Values from experiment

## AlN (polycrystal, hexagonal, 296.24 K)
Measured results
heat capacity: 29.98 J/(mol K)

## CsCl (298 K)
Measured results
heat capacity: 52.44 J/(mol K)

## KCl (273 K)
Measured results
heat capacity: 50.68 J/(mol K)

## Pt (273 K)
Measured results
heat capacity: 25.6 J/(mol K)

## In2S2.93 (corrected for impurities, 296.75 K)
Measured results
heat capacity: 116.4 J/(mol K)

## TlCl (cubic)
Measured results
heat capacity: 52.72 J/(mol K)

## Mo (nominal value of certified reference material, 293 K)
Measured results
heat capacity: 24 J/(mol K)

## Cu (approximate value)
Measured results
heat capacity: 24.8 J/(mol K)

## NaF (villiaumite, 298 K)
Measured results
heat capacity: 46.86 J/(mol K)

## KI (Fm-3m, NaCl structure, zero-pressure intercept of linear fit, 298 K)
Measured results
heat capacity: 50.4 J/(mol K)

## NaBF4 (298 K)
Measured results
heat capacity: 120.3 J/(mol K)

## BaUO4 (Pbcm, orthorhombic, 298.15 K)
Measured results
heat capacity: 143.8 J/(mol K)

## Re (298 K)
Measured results
heat capacity: 25.29 J/(mol K)

## SrCO3 (298 K)
Measured results
heat capacity: 84.32 J/(mol K)

## SnO2 (cassiterite, 298 K)
Measured results
heat capacity: 52.59 J/(mol K)

## Ir (fcc, 298 K)
Measured results
heat capacity: 25 J/(mol K)